Reported measurements

## CsMnCrF6 (cubic)
Measured results
density: 4.08 g/cm³

## SiO2 (β-cristobalite, 773 K)
Measured results
density: 2.2 g/cm³

## Sr6Ta2O11 (face-centered cubic)
Measured results
density: 6.088 g/cm³

## HgGa2Te4 (defect chalcopyrite or defect stannite, 298 K)
Measured results
density: 6.42 g/cm³

## Li2In2SiSe6 (monoclinic, from X-ray cell)
Measured results
density: 4.489 g/cm³

## CaSO4 (anhydrite, specific gravity at 60/60 F)
Measured results
density: 2.96 g/cm³

## Al13Ba7 (P-3m1)
Measured results
density: 3.87 g/cm³

## Gd2S3 (orthorhombic)
Measured results
density: 6.19 g/cm³